{"formula": "H2O (ice)", "source": "measured", "heat of fusion [kJ/mol]": 6}
{"formula": "Dy", "source": "measured", "heat of fusion [kJ/mol]": 11}
{"formula": "Ga2Cl4", "source": "measured", "heat of fusion [kJ/mol]": 21}
{"formula": "Sb", "source": "measured", "heat of fusion [kJ/mol]": 21}
{"formula": "LiF", "source": "measured", "heat of fusion [kJ/mol]": 27}
{"formula": "Zn (P63/mmc, hcp)", "source": "measured", "heat of fusion [kJ/mol]": 7.3}
{"formula": "KHF2 (β)", "source": "measured", "heat of fusion [kJ/mol]": 6.6}
{"formula": "K", "source": "measured", "heat of fusion [kJ/mol]": 2.3}